Table 8. Bandgap of some solids
Material	Eg (eV)
Nb3Se5Cl7	1.49
Hg3Bi2S2Cl8	3.26